Task: give the experimental result for AlN (film, hexagonal 6mm).
Answer: density 3.27 g/cm³

Q: What density has been measured for Li1.3Al0.3Ti1.7(PO4)3 (R-3c, powder, NASICON-type, theoretical density from X-ray refinement)?
A: 2.92 g/cm³.

Q: What density has been measured for Yb2S3 (P63cm, ε)?
A: 6.16 g/cm³.

Task: give the experimental result for Mo (polycrystal, commercial wire).
Answer: density 10.2 g/cm³

Q: What density has been measured for LiAlO2 (γ)?
A: 2.605 g/cm³.

Q: What density has been measured for NaPO3 (P21/c, Kurrol's salt, monoclinic)?
A: 2.5 g/cm³.

Q: What density has been measured for CdCe2S4 (I-43d, Th3P4 type, calculated from X-ray cell)?
A: 5.27 g/cm³.

Task: give the experimental result for CaSnB2O6 (nordenskioldine).
Answer: density 4.2 g/cm³